[experimental] NdSb (Fm-3m, NaCl type): magnetic order = antiferromagnetic
[experimental] CeCoIn4.925Cd0.075 (P4/mmm, HoCoGa5 type): magnetic order = antiferromagnetic
[experimental] Cr2S3 (CVD-grown): magnetic order = ferrimagnetic
[experimental] Mn3ZnN (Pm-3m, cubic): magnetic order = antiferromagnetic
[experimental] VOCl (bulk, orthorhombic layered): magnetic order = antiferromagnetic
[experimental] Fe0.9Cu0.1 (bcc, nanocrystalline metastable alloy): magnetic order = ferromagnetic
[experimental] CoSO4 (α, four-sublattice canted): magnetic order = antiferromagnetic
[experimental] Gd3Mn2GaGe2O12 (garnet): magnetic order = ferrimagnetic
[experimental] FeRh (Pm-3m, B2 (CsCl)): magnetic order = antiferromagnetic
[experimental] Fe3Sn (hexagonal): magnetic order = ferromagnetic
[experimental] Mn (I-43m, α (A12), non-collinear): magnetic order = antiferromagnetic
[experimental] GdAl3: magnetic order = antiferromagnetic
[experimental] CrSBr (Pmmn, bulk, ferromagnetic layers coupled antiferromagnetically): magnetic order = antiferromagnetic
[experimental] Fe3O4 (lodestone (magnetite)): magnetic order = ferrimagnetic
[experimental] FePS3 (C2/m, zigzag): magnetic order = antiferromagnetic
[experimental] Sm2Mo2O7 (Fd-3m, pyrochlore): magnetic order = ferromagnetic